Reported measurements

- TeCl2 (relative to 125I/Cu source, for Te, 80 K): isomer shift (experimental) 0.5 mm/s
- K2OsO2(OH)4 (36.2 keV line of 189Os, relative to 189Ir metal source, for Os): isomer shift (experimental) -0.82 mm/s